formula, source, superconducting temperature [K]
"Nb3Ge (film, A15, onset, sputtered film, nominal composition)", experimental, 22.3
Rh3Y7, experimental, 0.32
"Bi2Sr2CaCu2O8 (Bi-2212, approximate, nominal composition)", experimental, 80
YBa2Cu4O8 (polycrystal), experimental, 74
BaFe2(As0.68P0.32)2 (122-type), experimental, 30
K0.5WO3, experimental, 1.5
Mo6PbS8 (Chevrel), experimental, 14.7
"Bi2Sr2CaCu2O8 (Bi2212, overdoped)", experimental, 83
BaBi0.25Pb0.75O3 (perovskite), experimental, 12.5
"AgMo6S8 (R-3, Chevrel phase, rhombohedral)", experimental, 8.5
"Bi2Sr2Ca2Cu3O10 (film, 2223, sputtered layer-by-layer, postannealed in O2)", experimental, 110
Pr0.83LaCe0.17CuO4 (fully reduced by vacuum annealing), experimental, 5.1
"Ta (high purity, extrapolated to zero field)", experimental, 4.457
"BiPd (P21, α, monoclinic P2_1)", experimental, 3.7
La1.92Ba0.08CuO4 (approximate), experimental, 28
Mo6Se8 (hR15), experimental, 6.3